Laboratory data

compound & method & refractive index \\
\hline
FePO4 (at 589 nm, middle principal value) & experiment & 1.75 \\
Al2O3 (corundum, average over directions) & experiment & 1.76 \\
CaB2O2(OH)4 (C2/c, at 589 nm, vimsite, least principal value) & experiment & 1.585 \\
Zn2B6O11(H2O)3.5 (powder, mean index) & experiment & 1.59 \\
GaAs (at 1300 nm) & experiment & 3.41 \\
KCr(SO4)2(H2O)12 (at 486.1 nm, alum) & experiment & 1.4875 \\
Ge20Se80 (amorphous, at 10200 nm) & experiment & 2.4022 \\
Co3(AsO4)2(H2O)8 (at 589 nm, erythrite, least principal value) & experiment & 1.63 \\